Measured properties

CaBa(CO3)2 (barytocalcite) | lab-measured | unit cell a = 8.092 Å, b = 5.234 Å, c = 6.54 Å
FeOOH (α (goethite)) | lab-measured | unit cell a = 9.956 Å, b = 3.022 Å, c = 4.608 Å
Ca2Ge (PbCl2 type) | lab-measured | unit cell a = 9.069 Å, b = 7.734 Å, c = 4.834 Å
CaSe (Fm-3m, NaCl type) | lab-measured | unit cell a = 5.912 Å
Fe3S4 (smythite) | lab-measured | unit cell a = 3.47 Å, c = 34.5 Å
Ac2S3 (I-43d, Th3P4 type) | lab-measured | unit cell a = 8.99 Å
IrO2 (P42/mnm, rutile) | lab-measured | unit cell a = 4.505 Å, c = 3.159 Å
Al (cubic, 300 K) | lab-measured | unit cell a = 4.049 Å
Rb4(UO2)(CO3)3 | lab-measured | unit cell a = 10.778 Å, b = 9.381 Å, c = 12.509 Å
SiO2 (melanophlogite, cubic, clathrate type) | lab-measured | unit cell a = 13.402 Å
Na2B4O7(H2O)10 (borax) | lab-measured | unit cell a = 11.89 Å, b = 10.74 Å, c = 12.19 Å
TiC (cubic) | lab-measured | unit cell a = 4.324 Å
NiSeO4 (powder, NiSO4 type, 297 K) | lab-measured | unit cell a = 5.399 Å, b = 8.089 Å, c = 6.376 Å
KAlSi3O8 (sanidine, 298 K) | lab-measured | unit cell a = 8.56 Å, b = 13.03 Å, c = 7.17 Å
Ca0.8Sr0.2AlSiN3 (orthorhombic) | lab-measured | unit cell c = 5.084 Å
PuS (Fm-3m, NaCl type, 298 K) | lab-measured | unit cell a = 5.541 Å